According to lab measurements, TiO2 has an electron affinity of 4 eV. According to lab measurements, SiC (P63mc, 4H, approximate) has an electron affinity of 3.7 eV. In the laboratory, TiO2 (P42/mnm, rutile, approximate) shows an electron affinity of 3.9 eV. According to lab measurements, Al2O3 has an electron affinity of 1 eV. According to lab measurements, Si (Fd-3m, diamond, 300 K) has an electron affinity of 4.1 eV. In the laboratory, ZnO ((0001) face, sputtered and annealed, extrapolated to time zero after annealing) shows an electron affinity of 3.7 eV. According to lab measurements, Xe (solid, 55 K) has an electron affinity of 0.5 eV. According to lab measurements, Si has an electron affinity of 4.1 eV. According to lab measurements, CdSe has an electron affinity of 4.95 eV. In the laboratory, ZnSe (300 K) shows an electron affinity of 4.09 eV. In the laboratory, AlSb shows an electron affinity of 3.64 eV. In the laboratory, InSb shows an electron affinity of 4.69 eV. According to lab measurements, C ((111) face, diamond, clean 2x1 reconstructed surface) has an electron affinity of 0.35 eV. In the laboratory, AgBr (approximate value) shows an electron affinity of 3.5 eV. In the laboratory, InP (300 K) shows an electron affinity of 4.38 eV. According to lab measurements, Cu2S has an electron affinity of 4.3 eV. In the laboratory, Xe (solid, 4.2 K) shows an electron affinity of 0.5 eV. According to lab measurements, GaP ((110) face, cleaved surface, approximate preliminary value) has an electron affinity of 3.45 eV. According to lab measurements, K3Sb (cubic, p-type) has an electron affinity of 0.9 eV. In the laboratory, WO3 shows an electron affinity of 6.4 eV. According to lab measurements, Cs2Te (film, fresh photocathode film, no external field) has an electron affinity of 0.2 eV. According to lab measurements, SnO2 (P42/mnm, rutile, approximate, from conduction band minimum versus vacuum) has an electron affinity of 4.5 eV. In the laboratory, InP (F-43m, zincblende, 300 K) shows an electron affinity of 4.35 eV.